- Al2O3 (approximate value, 298 K): linear thermal expansion coefficient (lab-measured) 6 10⁻⁶/K
- BN (ceramic, hexagonal, hot-pressed, 97% BN, parallel to molding pressure, 297 to 973 K): linear thermal expansion coefficient (lab-measured) 8.05 10⁻⁶/K
- ZrSiO4 (I41/amd, zircon, approximate mean value, 298 to 1673 K): linear thermal expansion coefficient (lab-measured) 4.1 10⁻⁶/K
- Pt0.826Rh0.174 (composition converted from wt%, 273 to 983 K): linear thermal expansion coefficient (lab-measured) 10.7 10⁻⁶/K